- CuI (at 632 nm): refractive index (lab-measured) 2.3
- Na2LiFeSi6O15 (Cmce, at 589 nm, emeleusite, greatest principal value): refractive index (lab-measured) 1.6
- K2SO4 (at 589 nm, arcanite, synthetic, greatest principal value): refractive index (lab-measured) 1.5
- CuGaTe2 (at 2480 nm): refractive index (lab-measured) 2.8